{"formula": "Ge (surface P concentration below intrinsic carrier density, for P, 873 to 1023 K)", "source": "experimental", "activation energy of diffusion [eV]": 3.1}
{"formula": "LiNaSO4 (bcc, high-temperature phase, for Li)", "source": "experimental", "activation energy of diffusion [eV]": 0.63}
{"formula": "Si0.597Ge0.391C0.012 (film, Si/Ge interdiffusion, strained SiGeC/Si superlattice, for Ge)", "source": "experimental", "activation energy of diffusion [eV]": 2}
{"formula": "Si (for Na, 1073 to 1373 K)", "source": "experimental", "activation energy of diffusion [eV]": 0.72}
{"formula": "Ti2CuH1.9 (orthorhombic (?), for H, 290 to 519 K)", "source": "experimental", "activation energy of diffusion [eV]": 0.35}
{"formula": "Si (diamond, self-diffusion, for Si)", "source": "experimental", "activation energy of diffusion [eV]": 5.1}
{"formula": "Ni (for S, 1073 to 1273 K)", "source": "experimental", "activation energy of diffusion [eV]": 1.9948}
{"formula": "Fe67Zr33 (amorphous, film, self-diffusion, isotopic multilayer, annealed below 573 K, for Fe)", "source": "experimental", "activation energy of diffusion [eV]": 0.38}
{"formula": "Fe2O3 (for Fe, 1173 to 1473 K)", "source": "experimental", "activation energy of diffusion [eV]": 4.86}
{"formula": "CaF2 (for Ca)", "source": "experimental", "activation energy of diffusion [eV]": 4.15}
{"formula": "Ge (for Na, 933 to 1103 K)", "source": "experimental", "activation energy of diffusion [eV]": 1.55}
{"formula": "W (lattice diffusion, for Th)", "source": "experimental", "activation energy of diffusion [eV]": 5.2037}
{"formula": "Ni (for H)", "source": "experimental", "activation energy of diffusion [eV]": 0.3859}
{"formula": "SiO2 (amorphous, film, buried oxide of bonded and etched-back SOI wafer, for Fe, 1173 to 1323 K)", "source": "experimental", "activation energy of diffusion [eV]": 2.8}
{"formula": "GaAs (for S, 1173 to 1348 K)", "source": "experimental", "activation energy of diffusion [eV]": 1.8}
{"formula": "Ti (Im-3m, β, dilute, for Sn, 1226 to 1523 K)", "source": "experimental", "activation energy of diffusion [eV]": 1.37}